Values from experiment

| composition | unit cell, experimental |
|---|---|
| Gd2Co3Ge5 (Lu2Co3Si5 type) | a = 9.683 Å, b = 11.83 Å, c = 5.75 Å |
| ZnIn2S4 (polytype XIIb) | a = 3.85 Å, c = 148.08 Å |